Laboratory data

According to lab measurements, GaP (p-type layer, Zn-implanted 2e15 cm-2 at 150 keV, annealed 1000 C, Hall, 298 K) has a hole mobility of 43 cm²/(V s).

According to lab measurements, SiO2 (amorphous, film, intrinsic small-polaron mobility, before trapping; thermally grown oxide, drift, 298 K) has a hole mobility of 2e-05 cm²/(V s).